Values from experiment

## CaSiO3(H2O) (at 589 nm, tobermorite, greatest principal value)
Lab-measured results
refractive index: 1.575

## MgAl2O4 (Fd-3m, ceramic, at 407 nm, spinel)
Lab-measured results
refractive index: 1.736